Measured properties

In the laboratory, Li7Cd4.5Ge4Se16 (orthorhombic) shows a band gap of 2.18 eV.